Reported measurements

[measured] TlBr0.42I0.58 (Pm-3m, at 10600 nm, CsCl type): refractive index = 2.37
[measured] RbGaSiO4 (at 589 nm): refractive index = 1.576
[measured] Mg3B2(OH)6(PO4)2(H2O)6 (at 589 nm, lueneburgite, Lüneburg specimen, greatest principal value): refractive index = 1.545
[measured] Mg5(PO4)2(CO3)(OH)2(H2O)4.5 (P21/c, at 589 nm, kovdorskite, least principal value): refractive index = 1.527
[measured] Al(NO3)3(H2O)9 (at 589 nm, 298 K): refractive index = 1.54
[measured] KNaFeSi4O10 (P-1, at 589 nm, fenaksite, natural sample, middle principal value): refractive index = 1.56
[measured] Na2SrBa2Al4F20 (at 589 nm, bøgvadite, middle principal value): refractive index = 1.436
[measured] MgAl2O4 (Fd-3m, at 578 nm, spinel): refractive index = 1.719